tantalum pentoxide
Band gap: 4.0 eV

tellurium(IV) oxide (TeO2)
Band gap: 3.8 eV